Reported measurements

compound	transition pressure (experimental) [GPa]
SiO2 (coesite, to stishovite, 1873 K)	10.4
GaP (F-43m, zincblende, to high-pressure phase GaP-II, revised pressure scale)	22